formula	hole mobility (experimental) [cm²/(V s)]
Hg0.69Cd0.31Te (film, 1.2e+17 carriers per cm³, p-type, As-doped, 500 C preanneal and 200 C Hg-saturated anneal, Hall, 77 K)	292
Si (Fd-3m, diamond, high purity, Hall, 300 K)	425
CdTe (film, p-type, close-spaced epitaxial film on CdTe, 390 ohm cm)	80
SiC (P63mc, 6H, 298 K)	95
Si0.826Ge0.174 (film, p-type, acceptors 6.05e19 cm-3, strained on Si, LPCVD, in-plane, drift, 300 K)	44
Pb0.98K0.02Te0.70Se0.25S0.05 (4.3e+19 carriers per cm³, p-type, K-doped, Hall, 298 K)	225
MnTe (P63/mmc, polycrystal, B8, excluding magnetic contributions, Hall)	50
InP (Zn-implanted p-type layer, annealed 700 C, sheet hole concentration 2.3e13 cm-2, Hall)	72